formula & method & heat capacity [J/(mol K)] \\
\hline
P (α, white, 298.15 K) & experiment & 23.84 \\
U (Cmcm, A20) & experiment & 27.45 \\
Mo (298 K) & experiment & 24.13 \\
Fe3O4 (magnetite, mean over 32-212 F, 273 to 373 K) & experiment & 162 \\
Y3Al5O12 (Ia-3d, garnet) & experiment & 371.79 \\
KF (277.66 K) & experiment & 48.56 \\
TiC (298.15 K) & experiment & 33.62 \\
CaF2 (Fm-3m, fluorite) & experiment & 63 \\
CaSO4(H2O)2 (gypsum, mean over 0-100 C, 273 to 373 K) & experiment & 186 \\
CaSO4 (anhydrous, 298 K) & experiment & 99.7 \\
Y2O3 (cubic, 300 K) & experiment & 104 \\
Cs (298 K) & experiment & 32.18 \\